Experimental results

formula & method & ferroelectric Curie temperature [K] \\
\hline
Ni3B7O13Br (boracite, cubic -43m to orthorhombic mm2 transition) & experiment & 398 \\
KH2PO4 (powder) & experiment & 122 \\
Pb(Fe0.5Nb0.5)O3 (rhombohedral perovskite, relaxor) & experiment & 385 \\
SbSI (transition or Curie-Weiss temperature, source does not distinguish) & experiment & 292 \\
PbZr0.53Ti0.47O3 (perovskite, morphotropic phase boundary composition) & experiment & 633 \\
Sr4Bi4Ti7O24 (film, Aurivillius, relaxor behaviour) & experiment & 324 \\
GeTe (R3m, α, rhombohedral) & experiment & 700 \\
LiNbO3 (near-stoichiometric composition, Li/Nb = 0.988) & experiment & 1470 \\